Experimental results

In the laboratory, Gd0.39Dy0.61 shows a Curie temperature of 193 K. According to lab measurements, Er1.6Pr0.4Co13Mn4 (P63/mmc, Th2Ni17 type) has a Curie temperature of 604 K. According to lab measurements, GdAl2 (in a field of 19 kOe) has a Curie temperature of 182 K. In the laboratory, ErFeMn shows a Curie temperature of 175 K. In the laboratory, GdPt2 shows a Curie temperature of 37 K. According to lab measurements, Fe0.040Pd0.960 (hydrogen free) has a Curie temperature of 106 K. In the laboratory, Li0.388Ni0.612O shows a Curie temperature of 210 K. According to lab measurements, CrPt3 (Pm-3m, Cu3Au type, atomically ordered) has a Curie temperature of 481 K. According to lab measurements, YFe10Si2 (I4/mmm, ThMn12 type) has a Curie temperature of 530 K. According to lab measurements, Fe has a Curie temperature of 1038 K. In the laboratory, EuSr5C60 (polycrystal, bcc) shows a Curie temperature of 10.4 K. In the laboratory, La0.9Sr0.1MnO3 (approximate) shows a Curie temperature of 150 K. According to lab measurements, Gd2Fe17 (R-3m, polycrystal, Th2Zn17 type) has a Curie temperature of 475 K. In the laboratory, La0.65Sr0.35MnO3 (approximate) shows a Curie temperature of 375 K. According to lab measurements, Ni (conventional bulk) has a Curie temperature of 631 K. According to lab measurements, Pd0.9895Co0.0105 has a Curie temperature of 44 K. According to lab measurements, Fe89Ni1Zr10 (amorphous) has a Curie temperature of 250 K. According to lab measurements, Nd0.5Sr0.5CoO3 (R-3c, rhombohedral perovskite) has a Curie temperature of 226 K. According to lab measurements, Dy has a Curie temperature of 83.5 K. According to lab measurements, Dy3Co11B4 (P6/mmm) has a Curie temperature of 375 K. In the laboratory, La0.1Y0.9TiO3 (Pnma) shows a Curie temperature of 19 K. In the laboratory, Nd3S4 shows a Curie temperature of 47 K. According to lab measurements, Sr2FeMoO6 (double perovskite, approximate, slightly oxygen-deficient (6-delta)) has a Curie temperature of 420 K. In the laboratory, NpCl4 (body-centred tetragonal) shows a Curie temperature of 6.7 K.